Measured properties

| composition | Debye temperature [K], measured |
|---|---|
| Nb (from low-temperature heat capacity, calorimetric) | 275 |